Measurements on Ni50.0Mn28.9Ga21.1 yield a Curie temperature of 100 °C.
By experiment, one obtains for Ni0.5Zn0.5Fe2O4 (ferrimagnetic, Zn content approximate) a Curie temperature of 308 °C.